Values from experiment

According to lab measurements, Na3(CrMo6O24H6)(H2O)8 has a unit cell of a = 10.908 Å, b = 10.981 Å, c = 6.468 Å.

According to lab measurements, RuSe2 (Pa-3, pyrite) has a unit cell of a = 5.933 Å.

According to lab measurements, MgCu1.5Ge0.5 (P63/mmc, MgZn2 type) has a unit cell of a = 5.043 Å, c = 8.008 Å.

According to lab measurements, Eu2Ba6Al8Si36 (Pm-3n, type I clathrate) has a unit cell of a = 10.495 Å.

According to lab measurements, NaB14.8 (orthorhombic NaB15 type) has a unit cell of a = 5.847 Å, b = 8.415 Å, c = 10.298 Å.

According to lab measurements, Ba (bcc) has a unit cell of a = 5.02 Å.

According to lab measurements, Rb1.75Pt(CN)4(H2O)1.5 (monoclinic) has a unit cell of a = 10.52 Å, b = 33.17 Å, c = 11.7 Å.

In the laboratory, K2MgCa2(SO4)4(H2O)2 (polyhalite) shows a unit cell of a = 11.68 Å, b = 16.33 Å, c = 7.6 Å.

According to lab measurements, NaAlO2 has a unit cell of a = 5.387 Å, b = 7.033 Å, c = 5.218 Å.

According to lab measurements, Te (hexagonal, selenium type) has a unit cell of a = 4.457 Å, c = 5.929 Å.

According to lab measurements, Ag1.68Sn1.25Se3.8 (monoclinic) has a unit cell of a = 7.18 Å, b = 10.55 Å, c = 6.7 Å.

In the laboratory, Gd2Cl3 shows a unit cell of a = 15.237 Å, b = 3.896 Å, c = 10.179 Å.

According to lab measurements, Re2P (powder, C23 type) has a unit cell of a = 5.54 Å, b = 2.939 Å, c = 10.04 Å.

In the laboratory, InAs shows a unit cell of a = 6.055 Å.

In the laboratory, Ti2.67S4 (P63mc, 4H) shows a unit cell of a = 3.42 Å.

According to lab measurements, MnF2 (TiO2 type) has a unit cell of a = 4.88 Å.

In the laboratory, Al(PO3)3 (E form, hexagonal) shows a unit cell of a = 10.94 Å, c = 9.192 Å.

In the laboratory, UN2 (face-centred cubic) shows a unit cell of a = 5.31 Å.

According to lab measurements, GdSi2 (GdSi2 type, along c) has a unit cell of c = 13.44 Å.

In the laboratory, NiAsS (P213, cubic) shows a unit cell of a = 5.71 Å.

According to lab measurements, (SnS)1.17NbS2 (orthorhombic misfit layer, SnS sublattice of incommensurate misfit structure) has a unit cell of a = 5.673 Å, b = 5.75 Å, c = 11.76 Å.

In the laboratory, RuSi (cubic) shows a unit cell of a = 4.703 Å.

According to lab measurements, Pb3(SeO4)(TeO3)2 (monoclinic) has a unit cell of a = 16.085 Å, b = 11.736 Å, c = 6.079 Å.

According to lab measurements, KAlSiO4 (kaliophilite) has a unit cell of a = 27.01 Å, c = 8.59 Å.